In the laboratory, CrB2 (hexagonal) shows a formation enthalpy of -94.2 kJ/mol. In the laboratory, P (red, V, relative to white phosphorus, 298 K) shows a formation enthalpy of -17.46 kJ/mol. According to lab measurements, RbClO4 (298 K) has a formation enthalpy of -435 kJ/mol. According to lab measurements, Lu(NO3)3(H2O)5 (pentahydrate) has a formation enthalpy of -2711.3 kJ/mol. According to lab measurements, CoO (Fm-3m, rock-salt (B1), 298 K) has a formation enthalpy of -238.9 kJ/mol. In the laboratory, Na3AlF6 (cryolite, 298 K) shows a formation enthalpy of -3284 kJ/mol. In the laboratory, SnBr2 (orthorhombic) shows a formation enthalpy of -268 kJ/mol. According to lab measurements, LiH has a formation enthalpy of -91.23 kJ/mol. According to lab measurements, YbCl3 has a formation enthalpy of -957.5 kJ/mol. In the laboratory, ReCl3 (hexagonal, 298 K) shows a formation enthalpy of -263.6 kJ/mol. According to lab measurements, SnCl2 (298 K) has a formation enthalpy of -339.3 kJ/mol. According to lab measurements, Ca2Al2SiO7(H2O)7 (AFm, 298 K) has a formation enthalpy of -6066.8 kJ/mol. According to lab measurements, (NH4)2SnCl6 (cubic) has a formation enthalpy of -1234 kJ/mol. According to lab measurements, I2O5 (298 K) has a formation enthalpy of -158.1 kJ/mol. In the laboratory, Al2O3 (α, 298 K) shows a formation enthalpy of -1666 kJ/mol. According to lab measurements, MgSeO4(H2O)4 (298 K) has a formation enthalpy of -2188.8 kJ/mol. According to lab measurements, (NH4)2SO4 (orthorhombic, 298 K) has a formation enthalpy of -1180.9 kJ/mol. In the laboratory, SiO2 (coesite, 298 K) shows a formation enthalpy of -906.6 kJ/mol. In the laboratory, CoCl2(NH3) shows a formation enthalpy of -456 kJ/mol. In the laboratory, K2SO4 (298 K) shows a formation enthalpy of -1433 kJ/mol. In the laboratory, Hg2Cl2 (298 K) shows a formation enthalpy of -265.45 kJ/mol. According to lab measurements, P4O6 (monoclinic, 298 K) has a formation enthalpy of -1640 kJ/mol. According to lab measurements, La0.27H0.73 has a formation enthalpy of -62 kJ/mol. According to lab measurements, Fe2O3 has a formation enthalpy of -793 kJ/mol. In the laboratory, YNi5 (298 K) shows a formation enthalpy of -204 kJ/mol. In the laboratory, DyBr3 shows a formation enthalpy of -831 kJ/mol. According to lab measurements, XeF6 (solid) has a formation enthalpy of -370 kJ/mol. According to lab measurements, Fe0.95O (298 K) has a formation enthalpy of -266.9 kJ/mol. According to lab measurements, CaMg(CO3)2 (R-3, dolomite, 298 K) has a formation enthalpy of -2328 kJ/mol. In the laboratory, BaH2 (298 K) shows a formation enthalpy of -171.2 kJ/mol. In the laboratory, Ag2FeGeSe4 (first of two phase regions, 298 K) shows a formation enthalpy of -228.7 kJ/mol. In the laboratory, Nb2C (β, 298.15 K) shows a formation enthalpy of -195 kJ/mol.